Values from experiment

formula & method & breakdown field [MV/cm] \\
\hline
Si (at 1 kV operation) & experiment & 0.25 \\
Al2O3 & experiment & 0.06 \\
Si3N4 (amorphous, film, LPCVD at 900 C) & experiment & 10 \\
SiO2 (amorphous, film, electron-beam-assisted CVD, 250 °C substrate, 142 nm thick) & experiment & 3.3 \\